Reported measurements

formula, source, activation energy of ionic conduction [kcal/mol]
"Zr0.85Ca0.15O1.85 (Fm-3m, ceramic, fluorite, for O, 973 to 1998 K)", lab-measured, 29
"Zr0.85Ca0.15O1.85 (ceramic, for O, 773 to 1673 K)", lab-measured, 28
"NH4H2PO4 (for H, 303 to 358 K)", lab-measured, 14.4
"Zr0.85Nd0.3O2.15 (ZrO2 + 15 mol% Nd2O3, for O)", lab-measured, 24.9
"SiO2 (amorphous, vitreous silica, fused silica with about 12 ppm alkali, Li exchanged in, for Li, 453 to 673 K)", lab-measured, 35
"NaAl11O17 (β-alumina, for Na, in the basal plane)", lab-measured, 3.78
"Zr0.82Ca0.18O1.82 (ceramic, sintered 2000 C, for O, 873 to 1473 K)", lab-measured, 30
"Zr(LiPO4)2 (polycrystal, α, anhydrous, pressed disc, interlayer spacing 7.05 A, for Li)", lab-measured, 14.5
"KH2PO4 (intrinsic, high temperature, for H)", lab-measured, 18
"NaAl11O17 (beta-alumina, for Na)", lab-measured, 3.77
"RbNbWO6 (ceramic, pyrochlore-related, for Rb, 573 to 973 K)", lab-measured, 20
CsCl (CsCl type), lab-measured, 24